Laboratory data

## AlFe (cP2)
Experimental results
unit cell: a = 2.91 Å

## TiO2 (TiO2(R), ramsdellite type)
Experimental results
unit cell: a = 4.9 Å, b = 9.46 Å, c = 2.96 Å

## Ir3Ge7 (Im-3m, D8f)
Experimental results
unit cell: a = 8.73 Å

## Mg4Al(OH)8OOH (double-layer, similar to C19)
Experimental results
unit cell: a = 3.09 Å, c = 23.7 Å

## Fe0.6Rh0.4 (Pm-3m, CsCl type, annealed 10 d at 1000 C)
Experimental results
unit cell: a = 2.98 Å

## Sc2O3 (Ia-3, bixbyite)
Experimental results
unit cell: a = 9.85 Å

## Ca2Nd8Si6O26 (apatite)
Experimental results
unit cell: a = 9.52 Å, c = 7 Å

## Fe0.65Co0.35 (Im-3m, bcc (A2))
Experimental results
unit cell: a = 2.86 Å

## Ti0.75Rh0.25 (Im-3m, bcc (βTi))
Experimental results
unit cell: a = 3.16 Å

## B (tetragonal, large cell related to α-AlB12)
Experimental results
unit cell: a = 10.12 Å, c = 14.14 Å

## Am2S3 (I-43d, D7_3)
Experimental results
unit cell: a = 8.43 Å

## DyOBr
Experimental results
unit cell: a = 3.87 Å, c = 8.22 Å

## Mg2Zn11 (cubic, Mg2Cu6Al5 type)
Experimental results
unit cell: a = 8.55 Å

## Na2SnF6 (P42/mnm, trirutile)
Experimental results
unit cell: a = 5.05 Å, c = 10.12 Å

## CeInAu (P-62m, powder, Fe2P type)
Experimental results
unit cell: a = 7.71 Å

## MgCaAl(PO4)2(OH)(H2O)4 (overite, orthorhombic)
Experimental results
unit cell: b = 18.78 Å

## LuSe2 (P4/nmm, Cu2Sb type)
Experimental results
unit cell: a = 3.94 Å, c = 8.15 Å

## Ag (fcc, 298 K)
Experimental results
unit cell: a = 4.09 Å

## Ce5Si3
Experimental results
unit cell: a = 7.89 Å, c = 13.77 Å

## DyGa2 (P6/mmm, AlB2 type)
Experimental results
unit cell: a = 4.21 Å

## Tm2Rh3Ge5 (Lu2Co3Si5 type)
Experimental results
unit cell: a = 9.9 Å, b = 12.01 Å, c = 5.78 Å

## ZrSi2 (ZrSi2 type)
Experimental results
unit cell: a = 3.73 Å, b = 14.64 Å, c = 3.68 Å

## Co(NH3)5(N3)3 (Pnam setting)
Experimental results
unit cell: a = 13 Å, b = 8.03 Å, c = 10.41 Å

## (NH4)Ga2Ni(PO4)3(H2O)2 (monoclinic)
Experimental results
unit cell: a = 13.22 Å, b = 10.24 Å, c = 8.86 Å